Reported measurements

PbCl2 (orthorhombic, 298 K) was studied experimentally, and its standard entropy equals 136 J/(mol K).
As measured, AuSn (298 K) is found to have a standard entropy of 93.7 J/(mol K).
As measured, Sb2S3 (orthorhombic) is found to have a standard entropy of 182 J/(mol K).
Zn2TiO4 (298 K) was studied experimentally, and its standard entropy equals 148.2 J/(mol K).
CuCl (298 K) was studied experimentally, and its standard entropy equals 84 J/(mol K).
As measured, BaCl2(H2O)2 (298 K) is found to have a standard entropy of 202.9 J/(mol K).
MnSO4(H2O)1 (monoclinic, 298 K) was studied experimentally, and its standard entropy equals 156 J/(mol K).
Er (298 K) was studied experimentally, and its standard entropy equals 73.2 J/(mol K).
SrS (298 K) was studied experimentally, and its standard entropy equals 69.1 J/(mol K).
Mn (298 K) was studied experimentally, and its standard entropy equals 32.01 J/(mol K).
Tl2S (298 K) was studied experimentally, and its standard entropy equals 151 J/(mol K).
As measured, CoBr2 (298 K) is found to have a standard entropy of 134 J/(mol K).
Sn (298 K) was studied experimentally, and its standard entropy equals 51.4 J/(mol K).
SrBi2Nb2O9 (298.15 K) was studied experimentally, and its standard entropy equals 327.2 J/(mol K).
As measured, InAs (298 K) is found to have a standard entropy of 74.7 J/(mol K).
As measured, Na2S (298.15 K) is found to have a standard entropy of 96.2 J/(mol K).
UPb3 (Pm-3m, AuCu3 type, 298 K) was studied experimentally, and its standard entropy equals 231.2 J/(mol K).
As measured, KBrO4 is found to have a standard entropy of 170.01 J/(mol K).
As measured, TiO (s-A, 298 K) is found to have a standard entropy of 34.27 J/(mol K).
As measured, Fe0.947O (298 K) is found to have a standard entropy of 57.49 J/(mol K).
As measured, Fe3C (Pnma, cementite, 298 K) is found to have a standard entropy of 101 J/(mol K).
As measured, CuSO4(H2O) (298.15 K) is found to have a standard entropy of 145.3 J/(mol K).
SrUO4 (α, 298.15 K) was studied experimentally, and its standard entropy equals 153.15 J/(mol K).
CaSiO3 (pseudowollastonite, 298.15 K) was studied experimentally, and its standard entropy equals 87.2 J/(mol K).
CrSi (298.15 K) was studied experimentally, and its standard entropy equals 42.28 J/(mol K).
C (hexagonal (α)) was studied experimentally, and its standard entropy equals 6 J/(mol K).
As measured, Ag (298 K) is found to have a standard entropy of 42.6 J/(mol K).
As measured, NaAl3Si3O10(OH)2 (paragonite, 298 K) is found to have a standard entropy of 276.83 J/(mol K).
Cr7C3 (298 K) was studied experimentally, and its standard entropy equals 200.64 J/(mol K).
As measured, Fe3Al2Si3O12 (Ia-3d, almandine, 298 K) is found to have a standard entropy of 339.69 J/(mol K).
As measured, Rb (298 K) is found to have a standard entropy of 76.8 J/(mol K).
KClO4 (Pnma, orthorhombic, 298 K) was studied experimentally, and its standard entropy equals 151 J/(mol K).